Values from experiment

TiZrHf (hcp) | measured | Vickers hardness 211 kgf/mm²
Pd (commercial purity, before cold rolling) | measured | Vickers hardness 44 kgf/mm²